Measured properties

formula	solid solubility (lab-measured) [per cm³]
Si (some tabulated values extrapolated from lower temperatures, for P, 1473 K)	1e+21
SiC (P63mc, (0001) face, 6H, silicon face, for N, 2498 K)	1.2e+20
Si (at the melting point, for O)	1.7e+18
SiC (P63mc, 6H, at above 2500 C, for Cr)	3e+17
Ge (maximum, for Bi, 1183 K)	6e+16
InAs (co-doping, Zn/Se = 1:3, for Zn + Se, 973 K)	2.8e+20
Ge (maximum (retrograde), equilibrium, for Pb)	5.5e+17
Si (for Ag, 1473 K)	6e+15